As measured, CeRhIn5 (tetragonal) is found to have a unit cell of a = 4.656 Å, c = 7.542 Å.